Laboratory data

- Pd77.5Cu6Si17 (amorphous): density (lab-measured) 10.4 g/cm³
- K2S2 (P-62m, Na2O2 type, sample heated to 320 C under N2): density (lab-measured) 1.89 g/cm³